- Fe (P63/mmc, hcp, equation-of-state fit extrapolated to zero pressure): density (experimental) 8.4 g/cm³
- YN (cubic, theoretical density): density (experimental) 5.9 g/cm³
- Na3Li3Fe2F12 (Ia-3d, powder, garnet, experimental density, not X-ray): density (experimental) 3 g/cm³
- MoO3 (orthorhombic): density (experimental) 4.7 g/cm³
- GeTe (cubic, 298 K): density (experimental) 6.2 g/cm³
- Hg0.7Cd0.2Zn0.1S (saukovite, cubic, calculated from lattice parameter): density (experimental) 6.8 g/cm³
- NaAlSi2O6(H2O) (analcime, given as specific gravity): density (experimental) 2.3 g/cm³
- CaSiO3 (wollastonite 1A, X-ray density): density (experimental) 2.9 g/cm³